Experiments find that Mn2(PO4)Cl (mean over PO4 tetrahedra, for P-O) has a bond length of 1.5 Å.
Experiments find that ZnCl2 (amorphous, for Zn-Cl) has a bond length of 2.3 Å.